Rb2Hg6S7 is a semiconductor whose band gap is 1.55 eV. The band gap of HgO is 2.2 eV.